[measured] SiO2 (amorphous, film, deposited): static permittivity = 4